Values from experiment

When MnAs (P63/mmc, NiAs type, composition may deviate from nominal) is measured, the unit cell is a = 3.72 Å, c = 5.7 Å.
When Fe2Lu (Fd-3m, MgCu2 type) is measured, the unit cell is a = 7.218 Å.